Values from experiment

- Na2Si4O9(H2O)5 (makatite): density (lab-measured) 2.1 g/cm³
- Ag3AuTe2 (I4132, petzite): density (lab-measured) 9.1 g/cm³